In0.05Ga0.95As (film, electron trap, n-type relaxed MBE layer on GaAs, for extended defects such as dislocations) by measurement -> defect level below the conduction band 0.56 eV
Si (donor, interstitial, for Li) by measurement -> defect level below the conduction band 0.03381 eV
Si (acceptor, for Cd) by measurement -> defect level below the conduction band 0.45 eV
GaAs (electron trap, thermal activation energy, for EL2) by measurement -> defect level below the conduction band 0.82 eV